TlErTe2 (monoclinic) by measurement -> monoclinic angle β 110 °
TaSe3 (high-pressure form, monoclinic) by measurement -> monoclinic angle β 109.6 °
Al2Si2O5(OH)4 (dickite, one of two cell settings listed) by measurement -> monoclinic angle β 96.7 °
CuNa3P3O10(H2O)12 by measurement -> monoclinic angle β 90.03 °
Ce2Ni5B4 (298 K) by measurement -> monoclinic angle β 125.22 °
Gd4Al2O9 by measurement -> monoclinic angle β 108.5 °
Fe3Se4 (monoclinic, NiAs type with ordered vacancies) by measurement -> monoclinic angle β 92 °
SrSeO4 (monazite type) by measurement -> monoclinic angle β 103.48 °